{"formula": "CdS (hexagonal)", "source": "measured", "piezoelectric coefficient d33 [pC/N]": 10.3}
{"formula": "Bi4Ti3O12 (ceramic, bismuth layer (Aurivillius), 298 K)", "source": "measured", "piezoelectric coefficient d33 [pC/N]": 18}
{"formula": "AlN (P63mc, film, wurtzite)", "source": "measured", "piezoelectric coefficient d33 [pC/N]": 6}
{"formula": "Pb(Zn0.3067Nb0.6133Ti0.08)O3 (rhombohedral, poled along the measured direction, along [001])", "source": "measured", "piezoelectric coefficient d33 [pC/N]": 2200}